{"formula": "W (bcc, enthalpy of sublimation at 25 C, 298 K)", "source": "measured", "cohesive energy [kJ/mol]": 859.8}
{"formula": "Ca (standard enthalpy of atomization, not 0 K)", "source": "measured", "cohesive energy [kJ/mol]": 178.2}
{"formula": "Pb (sublimation energy)", "source": "measured", "cohesive energy [kJ/mol]": 196}
{"formula": "FeS2 (atomisation enthalpy at 298 K, 298.15 K)", "source": "measured", "cohesive energy [kJ/mol]": 1152.1}
{"formula": "W (Im-3m, bcc, enthalpy of formation of monatomic gas)", "source": "measured", "cohesive energy [kJ/mol]": 849}
{"formula": "Rh (standard enthalpy of atomization)", "source": "measured", "cohesive energy [kJ/mol]": 556}
{"formula": "Pb (standard enthalpy of atomization at 298 K, 298 K)", "source": "measured", "cohesive energy [kJ/mol]": 195}
{"formula": "Ti (standard enthalpy of atomization, 298 K)", "source": "measured", "cohesive energy [kJ/mol]": 470}
{"formula": "Mg (enthalpy of atomisation at 298.15 K, 298.15 K)", "source": "measured", "cohesive energy [kJ/mol]": 147.7}
{"formula": "K (standard enthalpy of atomization)", "source": "measured", "cohesive energy [kJ/mol]": 89}
{"formula": "Sn (standard enthalpy of atomisation from the element's standard state, not 0 K energy)", "source": "measured", "cohesive energy [kJ/mol]": 301.2}
{"formula": "Th (atomisation enthalpy at 298 K from standard-state element, 298 K)", "source": "measured", "cohesive energy [kJ/mol]": 602}
{"formula": "U (atomisation enthalpy at 298.15 K, 298 K)", "source": "measured", "cohesive energy [kJ/mol]": 535.6}
{"formula": "V2O5 (orthorhombic, atomization energy at 0 K, 0 K)", "source": "measured", "cohesive energy [kJ/mol]": 3802}
{"formula": "Mn (enthalpy of atomization from standard state, 298 K)", "source": "measured", "cohesive energy [kJ/mol]": 283}
{"formula": "Ca (atomisation enthalpy at 298 K from standard-state element, 298 K)", "source": "measured", "cohesive energy [kJ/mol]": 177.8}
{"formula": "In (heat of atomization at 298 K, 298 K)", "source": "measured", "cohesive energy [kJ/mol]": 244}
{"formula": "Re (P63/mmc, hexagonal close-packed, enthalpy of sublimation)", "source": "measured", "cohesive energy [kJ/mol]": 791}
{"formula": "Zn", "source": "measured", "cohesive energy [kJ/mol]": 131}
{"formula": "Au (Fm-3m, fcc, standard enthalpy of atomization, 298 K)", "source": "measured", "cohesive energy [kJ/mol]": 368}
{"formula": "Gd (enthalpy of atomization at room temperature, 298 K)", "source": "measured", "cohesive energy [kJ/mol]": 398}
{"formula": "C (atomization enthalpy at 298 K, 298 K)", "source": "measured", "cohesive energy [kJ/mol]": 717}
{"formula": "Ru (sublimation enthalpy at 298.15 K, 298 K)", "source": "measured", "cohesive energy [kJ/mol]": 650}
{"formula": "B (heat of atomization)", "source": "measured", "cohesive energy [kJ/mol]": 563}